{"formula": "SnS (film, orthorhombic, direct, chemical bath deposited at 80 °C, pH 6.5-7.5)", "source": "measured", "optical gap [eV]": 1.51}
{"formula": "Si (amorphous, film, CVD film, no detectable bonded hydrogen, optical absorption)", "source": "measured", "optical gap [eV]": 1.45}